Values from experiment

[lab-measured] CdTe (direct, 300 K): optical gap = 1.5 eV
[lab-measured] Nd0.9Pr0.1CrO3 (Pnma, polycrystal, orthorhombic perovskite, direct, Tauc plot, UV-Vis diffuse reflectance): optical gap = 3.2 eV